Values from experiment

- Ge (approximate value, for Ge): activation energy of diffusion (lab-measured) 3 eV